Experiment gives In (ideal resistivity, 250 K) a resistivity of 7.1 μΩ cm.
Experiment gives Mg0.955Al0.045 (polycrystal, 273 K) a resistivity of 13 μΩ cm.
Experiment gives Gd (polycrystal, 78.2 K) a resistivity of 20 μΩ cm.
Experiment gives Pt0.958W0.042 (4 wt% W alloy, 293 K) a resistivity of 36 μΩ cm.
Experiment gives Ni0.761Cr0.218Al0.021 (annealed 400 C 1 h, nominal composition converted from wt%) a resistivity of 120 μΩ cm.
Experiment gives ScB2 a resistivity of 55 μΩ cm.
Experiment gives ZrN (fcc) a resistivity of 14 μΩ cm.
Experiments find that Fe0.452Ni0.548 has a resistivity of 45 μΩ cm.
Experiment gives Co (hcp, 273 K) a resistivity of 5.7 μΩ cm.
Experiments find that La (298 K) has a resistivity of 57 μΩ cm.
Experiments find that La (P63/mmc, α, 298 K) has a resistivity of 54 μΩ cm.
Experiment gives Fe0.3105Ni0.6895 (273 K) a resistivity of 15 μΩ cm.
Experiment gives Ni0.5Fe0.5 (polycrystal, nominal 50% Ni, 25 um ribbon) a resistivity of 45 μΩ cm.
Experiment gives Th a resistivity of 13 μΩ cm.
Experiment gives Mn (I4/mmm, γ, 273 K) a resistivity of 39 μΩ cm.
Experiments find that Na (solid at melting point, 371 K) has a resistivity of 6.9 μΩ cm.
Experiments find that Fe4N (film, 60 nm epitaxial film on SrTiO3(001), 300 K) has a resistivity of 92 μΩ cm.
Experiments find that Pt (293 K) has a resistivity of 11 μΩ cm.
Experiments find that Pt (approximate, strain-gauge grid material) has a resistivity of 10 μΩ cm.
Experiments find that Cu0.4178Pd0.5822 (300 K) has a resistivity of 47 μΩ cm.
Experiment gives Re (hcp) a resistivity of 21 μΩ cm.
Experiment gives Au (printed as conductivity, 298 K) a resistivity of 2.4 μΩ cm.
Experiment gives In (I4/mmm, tetragonal, A6, 293 K) a resistivity of 8.4 μΩ cm.
Experiments find that Co (bulk) has a resistivity of 6.2 μΩ cm.
Experiment gives Cu0.938Pd0.062 (400 K) a resistivity of 7.7 μΩ cm.
Experiment gives Cu0.674Au0.326 (293 K) a resistivity of 13 μΩ cm.
Experiments find that Cu0.9439Sn0.0561 (polycrystal, 10 wt% Sn) has a resistivity of 16 μΩ cm.
Experiments find that Tm (P63/mmc, hcp, 295 K) has a resistivity of 62 μΩ cm.
Experiment gives TaSi2 (along c, 293 K) a resistivity of 20 μΩ cm.
Experiment gives Tl (273 K) a resistivity of 14 μΩ cm.
Experiments find that Fe0.412Ni0.588 (40 wt% Fe, 300 K) has a resistivity of 22 μΩ cm.
Experiment gives Al (fcc, 99.996% purity, annealed, 293 K) a resistivity of 2.7 μΩ cm.